When Gd (hcp (α), 298 K) is measured, the Debye temperature is 155 K.
When Ti (fit at T near theta/2, calorimetric) is measured, the Debye temperature is 355 K.